Reported measurements

When Na2CsC60 (fcc) is measured, the superconducting temperature is 11 K.
When Mo3(Se0.9S0.1)4 (Mo3Se4 type, upper end of transition width, zero pressure) is measured, the superconducting temperature is 4.65 K.
Researchers measured K3C60 (onset, approximate) and found that its superconducting temperature is 20 K.
When Sn1.2Mo6Se8 (Chevrel) is measured, the superconducting temperature is 6.8 K.
When Ti10Zr40Nb50 (polycrystal, cold-worked wire, aged at 700 C, possibly precipitated) is measured, the superconducting temperature is 10.3 K.
When HfRe2 (P63/mmc, C14) is measured, the superconducting temperature is 4.8 K.
Researchers measured YBa2Cu3O7 (film, (110)-oriented film, zero resistance) and found that its superconducting temperature is 88.2 K.
When GeNb5Se9 (powder, in 100 G field) is measured, the superconducting temperature is 4.5 K.
When PbTaSe2 is measured, the superconducting temperature is 3.72 K.
Researchers measured Hg3Li and found that its superconducting temperature is 1.7 K.
When TiRu is measured, the superconducting temperature is 1.07 K.
Researchers measured BaFe2(As0.62P0.38)2 and found that its superconducting temperature is 28 K.
Researchers measured LaAl2 and found that its superconducting temperature is 3.24 K.
Researchers measured PbMo6S8 (R-3, Chevrel phase) and found that its superconducting temperature is 15 K.
When Cr0.1V0.9 is measured, the superconducting temperature is 3.21 K.
When TlBa2Ca4Cu5O13 (Tl-1245, oxygen content nominal) is measured, the superconducting temperature is 117 K.